Experimental results

[measured] Ca3Fe2Si3O12 (Ia-3d, andradite, calculated from lattice constant): density = 3.859 g/cm³
[measured] Ag5Te3 (P6/mmm, stuetzite): density = 8.18 g/cm³
[measured] Rb2O2: density = 3.6 g/cm³
[measured] CoAl: density = 6.1 g/cm³